compound, source, Young's modulus [GPa]
"BN (ceramic, perpendicular to grain, 298 K)", experimental, 33.8